Task: give the experimental result for Fe86Y5Zr9 (amorphous).
Answer: Curie temperature 284 K

Q: What Curie temperature has been measured for Li0.5Fe2.5O4?
A: 911 K.

Q: What Curie temperature has been measured for YCoFe3B?
A: 674 K.

Task: give the experimental result for HgCr2Se4.
Answer: Curie temperature 106 K

Task: give the experimental result for Fe0.5Cu0.5Cr2S4 (approximate).
Answer: Curie temperature 355 K

Task: give the experimental result for Tm.
Answer: Curie temperature 32 K

Q: What Curie temperature has been measured for Fe74Mn6Si12B8 (amorphous)?
A: 563 K.

Task: give the experimental result for La0.977Mn0.977O3 (Pnma, orthorhombic perovskite, mixed ferromagnetic and antiferromagnetic order).
Answer: Curie temperature 160 K

Q: What Curie temperature has been measured for Ni45Co5Mn31Ga19 (austenite, nominal composition)?
A: 420 K.

Task: give the experimental result for Pd0.9709Mn0.0291.
Answer: Curie temperature 7.71 K

Task: give the experimental result for CrO2 (P42/mnm, rutile).
Answer: Curie temperature 396 K

Q: What Curie temperature has been measured for Sn0.9911Mn0.0089Te?
A: 2.5 K.

Task: give the experimental result for La(Fe0.88Si0.12)13H (approximate).
Answer: Curie temperature 274 K

Q: What Curie temperature has been measured for HoCo3B2?
A: 11.8 K.

Task: give the experimental result for Ag2NiCrF7 (weberite type).
Answer: Curie temperature 10 K

Q: What Curie temperature has been measured for MnAu4 (I4/m, Ni4Mo type, ordered state)?
A: 371 K.

Q: What Curie temperature has been measured for MnNiSi?
A: 616 K.

Q: What Curie temperature has been measured for Mn2TiO4 (spinel)?
A: 81 K.

Q: What Curie temperature has been measured for Gd5Si2Ge2 (first-order magnetostructural transition, approximate)?
A: 270 K.

Task: give the experimental result for GdPt2.6.
Answer: Curie temperature 41 K

Q: What Curie temperature has been measured for Er (approximate value)?
A: 20 K.

Task: give the experimental result for U3Bi4 (I-43d, Th3P4 type).
Answer: Curie temperature 108 K

Task: give the experimental result for UGa2.
Answer: Curie temperature 133 K

Q: What Curie temperature has been measured for La0.7Sr0.3Mn0.9Cu0.1O3?
A: 350 K.

Q: What Curie temperature has been measured for Fe3Pt (Pm-3m, L1_2, degree of order S = 0.88)?
A: 441 K.

Task: give the experimental result for Y3Fe5O12 (Ia-3d, garnet, ferrimagnetic Néel temperature).
Answer: Curie temperature 550 K

Task: give the experimental result for CeRu2Ge2 (I4/mmm, ThCr2Si2 type).
Answer: Curie temperature 7.5 K

Q: What Curie temperature has been measured for NpC (Fm-3m, rock-salt)?
A: 220 K.

Task: give the experimental result for Ni65Pd16Fe19 (polycrystal).
Answer: Curie temperature 775 K

Q: What Curie temperature has been measured for Fe4N (Pm-3m, γ′, antiperovskite)?
A: 760 K.

Q: What Curie temperature has been measured for UFeO4?
A: 47 K.

Q: What Curie temperature has been measured for Gd24Fe76 (amorphous, film)?
A: 480 K.